Reported measurements

By experiment, one obtains for Ti (P63/mmc, hcp, for C) a diffusion prefactor D0 of 5.1 cm²/s.
By experiment, one obtains for Fe (γ (austenite), for C) a diffusion prefactor D0 of 0.2 cm²/s.
By experiment, one obtains for InSb (for Co) a diffusion prefactor D0 of 2.7e-11 cm²/s.
Measurements on InSb (approximate, for Fe) yield a diffusion prefactor D0 of 1e-07 cm²/s.
Measurements on BeO (for Be, 1998 to 2273 K) yield a diffusion prefactor D0 of 1.1e-06 cm²/s.
By experiment, one obtains for SiC (α, n-type, for Al, 2073 to 2523 K) a diffusion prefactor D0 of 0.2 cm²/s.
Measurements on Cu (for H) yield a diffusion prefactor D0 of 0.0174 cm²/s.
Measurements on Si (intrinsic, for Fe) yield a diffusion prefactor D0 of 0.0062 cm²/s.
By experiment, one obtains for Co0.806Ni0.194 (polycrystal, contains 0.1-0.2% Mg, for Co, 1433 to 1683 K) a diffusion prefactor D0 of 0.99 cm²/s.
By experiment, one obtains for GaP (for Zn, 973 to 1573 K) a diffusion prefactor D0 of 1 cm²/s.
Measurements on Al (for Al, 358 to 482 K) yield a diffusion prefactor D0 of 0.176 cm²/s.
By experiment, one obtains for Si (positive-vacancy component, scales with p/ni, for Ga) a diffusion prefactor D0 of 28.5 cm²/s.
By experiment, one obtains for TiO2 (P42/mnm, rutile, approximate; chemical diffusion, about 1e19 Li/cm3, for Li, along c) a diffusion prefactor D0 of 0.3 cm²/s.
By experiment, one obtains for Si (intrinsic, substitutional dopant, for Bi) a diffusion prefactor D0 of 1.08 cm²/s.
By experiment, one obtains for Pr (polycrystal, β, for La) a diffusion prefactor D0 of 0.018 cm²/s.
By experiment, one obtains for GaAs (low concentration limit, for Zn) a diffusion prefactor D0 of 0.25 cm²/s.
Measurements on GaAs (implanted Cd, n-type, for Cd) yield a diffusion prefactor D0 of 0.000433 cm²/s.
By experiment, one obtains for Fe (Im-3m, α, ferromagnetic, for Sb, 773 to 873 K) a diffusion prefactor D0 of 80 cm²/s.
Measurements on Ni0.531Al0.469 (δ, for Co, 1323 to 1623 K) yield a diffusion prefactor D0 of 2.6 cm²/s.
Measurements on Ca0.67Na0.33Al1.67Si2.33O8 (plagioclase, in air, for Dy, along perpendicular to [010]) yield a diffusion prefactor D0 of 71 cm²/s.
Measurements on Pb (Fm-3m, fcc, for Pb) yield a diffusion prefactor D0 of 1 cm²/s.
By experiment, one obtains for Fe (γ (fcc), interstitial diffusion, for C) a diffusion prefactor D0 of 0.1 cm²/s.
By experiment, one obtains for InAs (for Se) a diffusion prefactor D0 of 12.6 cm²/s.
By experiment, one obtains for Ag (for Ag, 1073 to 1173 K) a diffusion prefactor D0 of 1.8 cm²/s.